Values from experiment

Task: give the experimental result for Al2O3 (ceramic, alumina, microwave frequencies).
Answer: static permittivity 9.8

Task: give the experimental result for Na2O (at 450 MHz).
Answer: static permittivity 15

Q: What static permittivity has been measured for K0.44Na0.52Li0.04Nb0.86Ta0.10Sb0.04O3 (ceramic, <100> textured)?
A: 1570.

Q: What static permittivity has been measured for Li3BO3 (ceramic, microwave frequency)?
A: 5.

Q: What static permittivity has been measured for Ba2NaNb5O15 (orthorhombic, along a, 298 K)?
A: 240.

Task: give the experimental result for SiO2 (quartz, at 1.6 MHz, in the basal plane).
Answer: static permittivity 4.5

Q: What static permittivity has been measured for CaTiO3 (microwave frequency, approximate)?
A: 160.

Q: What static permittivity has been measured for NH4H2PO4 (at 1 MHz, along c, 298 K)?
A: 14.

Task: give the experimental result for Bi3.5Nd0.5Ti3O12 (film, highly c-axis oriented).
Answer: static permittivity 172

Q: What static permittivity has been measured for Ba(Mg0.3183Ta0.67)O3 (ceramic, at microwave frequencies)?
A: 25.

Task: give the experimental result for H2O (ice Ih, 253.15 K).
Answer: static permittivity 99

Task: give the experimental result for Pb0.88La0.12(Zr0.7Ti0.3)0.97O3 (ceramic, fired at 1350 C, after 4 kV/mm DC treatment, 298 K).
Answer: static permittivity 2960

Task: give the experimental result for Ba4Nd9.333Ti16Ga2.667O54 (ceramic, orthorhombic tungsten bronze, at microwave frequency).
Answer: static permittivity 70

Q: What static permittivity has been measured for BaTiO3 (ceramic, at 60 Hz, commercial ceramic, 293 K)?
A: 1240.

Task: give the experimental result for HCl (solid, below the 98 K orientational transition).
Answer: static permittivity 2.5

Task: give the experimental result for SrBi2Ta2O9 (film, layered perovskite).
Answer: static permittivity 180

Q: What static permittivity has been measured for CaTb0.5Ta0.5O3 (ceramic, microwave frequency)?
A: 28.

Q: What static permittivity has been measured for Cr2O3?
A: 12.

Task: give the experimental result for MgAl2O4 (Fd-3m, ceramic, spinel, plasma-sprayed coating on Ti, at 10 kHz).
Answer: static permittivity 8.1

Task: give the experimental result for InAs (cubic).
Answer: static permittivity 14

Task: give the experimental result for PbNb2O6 (ceramic, poled ceramic, along poling axis (eps33)).
Answer: static permittivity 225

Task: give the experimental result for Pb0.35Ca0.65(Ca0.33Nb0.67)O3 (ceramic, perovskite, microwave frequency, >94% dense).
Answer: static permittivity 51

Task: give the experimental result for K0.49125Na0.49125Bi0.0175Nb0.9825Sc0.0175O3 (ceramic).
Answer: static permittivity 1000

Task: give the experimental result for CdS (hexagonal 6mm, constant strain, in the basal plane).
Answer: static permittivity 8

Q: What static permittivity has been measured for Pb0.63Ca0.37ZrO3 (ceramic, at microwave frequency)?
A: 110.

Task: give the experimental result for LiTaO3 (trigonal (3m), in the basal plane).
Answer: static permittivity 51

Task: give the experimental result for Al2O3 (film, anodic oxide film).
Answer: static permittivity 6

Q: What static permittivity has been measured for Bi3NdTi3O12 (ceramic, plate-like grains)?
A: 160.

Q: What static permittivity has been measured for HfO2 (film, reactive e-beam evaporated on AlGaN/GaN)?
A: 23.

Task: give the experimental result for BaF2.
Answer: static permittivity 7.3

Task: give the experimental result for SiO2 (quartz, electromagnetic well-logging value).
Answer: static permittivity 4.7

Task: give the experimental result for NaCl (low frequency).
Answer: static permittivity 5.6